Values from experiment

When BP (F-43m, 1e+19 carriers per cm³, zincblende, approximate, doping about 1e19 cm-3, 77 K) is measured, the hole mobility is 20 cm²/(V s).
When GaP (zincblende, drift, 300 K) is measured, the hole mobility is 135 cm²/(V s).
When GaAs (300 K) is measured, the hole mobility is 402 cm²/(V s).
When C (Fd-3m, 6e+13 carriers per cm³, diamond, p-type, B-implanted at low temperature and annealed at 1450 C, compensation 0.005, Hall) is measured, the hole mobility is 400 cm²/(V s).